Laboratory data

composition	bond length (experimental) [Å]
Na2Ca3Al2F14 (verneite, shorter set of three bonds, for Al-F)	1.8